Laboratory data

By experiment, one obtains for AuAg3Te2 (petzite, for Au-Te) a bond length of 2.5 Å.
Measurements on KCa2Nb3O10 (Dion-Jacobson layered perovskite, average over six K-O bonds, for K-O) yield a bond length of 2.8 Å.
Measurements on Na (bcc, for Na-Na, 298 K) yield a bond length of 3.7 Å.
Measurements on YFe4Al8 (I4/mmm, ThMn12 type, shortest Fe-Fe distance, 8f-8f, for Fe-Fe) yield a bond length of 2.5 Å.
By experiment, one obtains for LiPd2Tl (I4/mmm, ternary variant of Al3Ti type, for Tl-Pd) a bond length of 2.8 Å.
Measurements on Co (fcc, for Co-Co) yield a bond length of 2.5 Å.
By experiment, one obtains for ZrAl (Cmcm, for Zr-Al) a bond length of 2.9 Å.
Measurements on Cs (for Cs-Cs) yield a bond length of 5.3 Å.
Measurements on PbO (Pbcm, β (yellow, massicot), shortest, within chains, for Pb-O) yield a bond length of 2.2 Å.
Measurements on CaI2 (for Ca-I) yield a bond length of 3.1 Å.
Measurements on NiI2 (R-3m, CdCl2 type, for Ni-I) yield a bond length of 2.8 Å.
By experiment, one obtains for MgSiO3 (clinoenstatite, tetrahedron mean, site SiA, for Si-O) a bond length of 1.6 Å.
By experiment, one obtains for Pb0.92Mo6S7.5 (R-3, rhombohedral, shortest intracluster distance, within Mo3 triangle, for Mo-Mo) a bond length of 2.7 Å.
By experiment, one obtains for CuBiS2 (emplectite, shortest Bi-S distance, for Bi-S) a bond length of 2.5 Å.
Measurements on Pb2Ru2O6.5 (F-43m, powder, pyrochlore, Ru-O1, ordered vacancy model, for Ru-O) yield a bond length of 2 Å.
By experiment, one obtains for Sr9Ca(PO4)6Cl2 (P63/m, chlorapatite, Eu2+-doped, Sr(I) site, six nearer oxygens, for Sr-O) a bond length of 2.5 Å.